Values from experiment

When Be3Al2Si6O18 (beryl (emerald), 313 K) is measured, the volume thermal expansion coefficient is 1.68 10⁻⁶/K.

Researchers measured Ho5Co6Sn18 (I41/acd, polycrystal, Tb5Rh6Sn18 type, 295 to 583 K) and found that its volume thermal expansion coefficient is 34.4 10⁻⁶/K.